Reported measurements

Mn1.577Fe1.423O4 (Fd-3m, spinel, quenched after annealing at 1210 °C, 298 K) by measurement -> unit cell a = 8.52 Å
BaMnAlF7 (BaMnGaF7 type) by measurement -> unit cell a = 13.65 Å, b = 5.21 Å, c = 14.46 Å
Hg4In2Se3Cl8 (orthorhombic) by measurement -> unit cell a = 13.71 Å, b = 7.46 Å, c = 18.43 Å
BaTiO3 (P4mm, powder, tetragonal perovskite) by measurement -> unit cell a = 4 Å, c = 4.02 Å
LiSrAlF6 (P-31c, lightly Cr-doped) by measurement -> unit cell a = 5.08 Å, c = 10.21 Å
Hg5CrO6 (wattersite) by measurement -> unit cell a = 11.25 Å, b = 11.63 Å, c = 6.59 Å
Pu5Si3 (I4/mcm, W5Si3 type) by measurement -> unit cell a = 11.41 Å, c = 5.45 Å
HoIr1.1Sn3.6 (cubic, approximate composition) by measurement -> unit cell a = 13.75 Å
NiHg4 (bcc) by measurement -> unit cell a = 6.02 Å
Zr94Sc11Y1O206 (t' (tetragonal), pseudo-cubic fluorite-type cell) by measurement -> unit cell a = 5.09 Å, c = 5.12 Å
NaAlSi2O6 (jadeite (clinopyroxene)) by measurement -> unit cell a = 9.42 Å, b = 8.56 Å, c = 5.22 Å
Tl2Ba2CuO6 (polycrystal, 2201, oxygen-variable, furnace cooled in air, then Ar annealed at 450 C) by measurement -> unit cell a = 5.46 Å, b = 5.47 Å, c = 23.26 Å